Ga0.5In0.5Sb (polycrystal, 5.7e+18 carriers per cm³, n-type, 300 K) | experimental | electron mass 0.058 m_e
ZnSb (lightly doped, 300 K) | experimental | electron mass 0.15 m_e
PbS (Fm-3m, cubic, longitudinal) | experimental | electron mass 0.105 m_e
Ge (longitudinal, 300 K) | experimental | electron mass 1.6 m_e
InAs (F-43m, zincblende) | experimental | electron mass 0.026 m_e
GaAs (density-of-states, 4.2 K) | experimental | electron mass 0.067 m_e
P (black phosphorus, orthorhombic, along zigzag) | experimental | electron mass 1 m_e
Te (in the basal plane) | experimental | electron mass 0.104 m_e
GaP (F-43m, zincblende, transverse) | experimental | electron mass 0.252 m_e
InSb (n-type, band edge) | experimental | electron mass 0.013 m_e
AlSb (transverse) | experimental | electron mass 0.23 m_e
SiC (4H, per valley with 3 valleys, used for Richardson constant on (0001)) | experimental | electron mass 0.4 m_e